Laboratory data

[experimental] Ge (diamond): cohesive energy = 3.86 eV per atom
[experimental] K (sublimation energy): cohesive energy = 0.92496 eV per atom
[experimental] Br (solid, heat of sublimation): cohesive energy = 1.22 eV per atom
[experimental] K (Im-3m, bcc): cohesive energy = 0.93 eV per atom
[experimental] C (tabulated as surface binding energy, taken equal to cohesive energy): cohesive energy = 7.37 eV per atom
[experimental] HgO (rhombic, 0 K): cohesive energy = 2.0619 eV per atom
[experimental] Al (heat of sublimation): cohesive energy = 3.3607 eV per atom
[experimental] Br2 (solid, heat of atomization at melting point): cohesive energy = 1.21 eV per atom
[experimental] Cu2O (heat of atomization of crystalline solid): cohesive energy = 3.8 eV per atom
[experimental] ZnO (hexagonal, 0 K): cohesive energy = 3.7563 eV per atom
[experimental] SiC (β): cohesive energy = 6.34 eV per atom
[experimental] Cs2O (hexagonal, 0 K): cohesive energy = 2.4995 eV per atom
[experimental] Co (0 K): cohesive energy = 4.39 eV per atom
[experimental] Co (heat of atomization): cohesive energy = 4.56 eV per atom
[experimental] Ti (sublimation enthalpy): cohesive energy = 4.86 eV per atom
[experimental] Fe (heat of sublimation): cohesive energy = 4.3291 eV per atom